LiCsSO4 (orthorhombic, 298 K) was studied experimentally, and its elastic constant C33 equals 35.1 GPa.
Ca6Al2(SO4)3(OH)12(H2O)26 (ettringite) was studied experimentally, and its elastic constant C33 equals 55 GPa.
Mg1.84Fe0.16SiO4 (olivine, 298 K) was studied experimentally, and its elastic constant C33 equals 249 GPa.
As measured, Co (P63/mmc, hcp, 73 K) is found to have an elastic constant C33 of 372.4 GPa.
As measured, BaSO4 (barite, 298 K) is found to have an elastic constant C33 of 108.4 GPa.
Mg0.85Fe0.15SiO3 (orthopyroxene, orthopyroxene, 85% enstatite) was studied experimentally, and its elastic constant C33 equals 205.7 GPa.
As measured, Al2O3 (1300 K) is found to have an elastic constant C33 of 456.2 GPa.
KAl3Si3O10(OH)2 (muscovite, given as c-axis compression modulus) was studied experimentally, and its elastic constant C33 equals 58.6 GPa.
As measured, Lu (P63/mmc, hcp, 300 K) is found to have an elastic constant C33 of 80.86 GPa.
As measured, SiO2 (α quartz) is found to have an elastic constant C33 of 105.9 GPa.
BaSO4 (barite, 298 K) was studied experimentally, and its elastic constant C33 equals 104 GPa.
ZnO (P63mc, zincite, 298 K) was studied experimentally, and its elastic constant C33 equals 218 GPa.